Values from experiment

Researchers measured Au (298 K) and found that its volume thermal expansion coefficient is 43 10⁻⁶/K. When Pb (273 to 373 K) is measured, the volume thermal expansion coefficient is 83.7 10⁻⁶/K. Researchers measured KMg3AlSi3O10(OH)2 (phlogopite) and found that its volume thermal expansion coefficient is 33 10⁻⁶/K. Researchers measured S (native, 286.4 to 323.5 K) and found that its volume thermal expansion coefficient is 223 10⁻⁶/K. Researchers measured NH4H2AsO4 (KDP type, mean over the temperature range investigated) and found that its volume thermal expansion coefficient is 45.6 10⁻⁶/K. Researchers measured KBr (mean over range printed as 0-79 C) and found that its volume thermal expansion coefficient is 110 10⁻⁶/K. When MgTiO3 (R-3, powder, geikielite, 25 C value of fit over 25-890 C, 298 K) is measured, the volume thermal expansion coefficient is 28 10⁻⁶/K. Researchers measured LiI (mean over range, 194 to 273 K) and found that its volume thermal expansion coefficient is 167 10⁻⁶/K. Researchers measured Sb (trigonal, 298 K) and found that its volume thermal expansion coefficient is 33 10⁻⁶/K. Researchers measured KMg3AlSi3O10(OH)2 (phlogopite) and found that its volume thermal expansion coefficient is 26.063 10⁻⁶/K. Researchers measured H2O (ice) and found that its volume thermal expansion coefficient is 110 10⁻⁶/K. When Cu (80 K) is measured, the volume thermal expansion coefficient is 24.8 10⁻⁶/K.